Measurements on Ca10(PO4)6(OH)2 (hydroxyapatite, synthesised at 400 C, with portlandite and fluid) yield a unit cell of a = 9.42 Å, c = 6.88 Å. By experiment, one obtains for MoSi2 (α, tetragonal) a unit cell of a = 3.202 Å, c = 7.843 Å. By experiment, one obtains for Fe3(AsO4)2(H2O)8 (symplesite, triclinic) a unit cell of a = 7.785 Å, b = 9.259 Å, c = 4.751 Å. Measurements on DyCo3H2.0 yield a unit cell of a = 4.999 Å, c = 26.28 Å. Measurements on TaS2 (powder, 2H) yield a unit cell of a = 3.31 Å, c = 12.1 Å. By experiment, one obtains for Eu1.2Mo6Se8 (ceramic, Chevrel phase) a unit cell of a = 9.48 Å, c = 12.01 Å. By experiment, one obtains for Co3B (D0_11) a unit cell of a = 5.232 Å, b = 6.636 Å, c = 4.418 Å. Measurements on Mn3B(PO4)(OH)6 (seamanite) yield a unit cell of a = 7.83 Å. By experiment, one obtains for BaCo2Fe16O27 (P63/mmc, W-type) a unit cell of c = 32.84 Å. Measurements on Au3In (powder, beta-Cu3Ti type, orthorhombic) yield a unit cell of a = 5.86 Å, b = 5.17 Å, c = 4.75 Å. Measurements on ZrSiO4 (metamict zircon, low zircon, heavily radiation-damaged) yield a unit cell of a = 6.71 Å, c = 6.09 Å. By experiment, one obtains for RaSe (Fm-3m) a unit cell of a = 6.8 Å. By experiment, one obtains for Fe(H2O)2B2P2O8(OH)2(H2O) (monoclinic) a unit cell of a = 7.745 Å, b = 14.79 Å, c = 8.243 Å. Measurements on Ba2SiS4 (orthorhombic) yield a unit cell of b = 6.76 Å. Measurements on Mn9Sb2Zn6Si4O28 (yeatmanite) yield a unit cell of b = 11.683 Å, c = 9.134 Å. Measurements on AmAs (Fm-3m, NaCl type) yield a unit cell of a = 5.876 Å. Measurements on W2P (hexagonal) yield a unit cell of a = 6.19 Å, c = 6.79 Å. Measurements on Tm2Ni2Al (Mo2NiB2 type) yield a unit cell of a = 5.327 Å, b = 8.308 Å, c = 4.167 Å. By experiment, one obtains for Ba2Fe30O46 (X-type hexaferrite) a unit cell of a = 5.88 Å, c = 84.11 Å. Measurements on S (β, phase stable above 95.6 C) yield a unit cell of a = 10.92 Å, b = 10.98 Å, c = 11.04 Å. By experiment, one obtains for MgI2 (P-3m1, CdI2 type) a unit cell of a = 4.15 Å. Measurements on LuFe2O4 (R-3m, polycrystal) yield a unit cell of a = 3.441 Å, c = 25.239 Å. Measurements on La0.58Sr0.41CoO3 (cubic perovskite, bulk sample, oxygen content nominal) yield a unit cell of a = 3.82 Å. Measurements on Na0.4Sr0.3Zr2(PO4)3 (R-3, ceramic) yield a unit cell of a = 8.765 Å, c = 23.062 Å.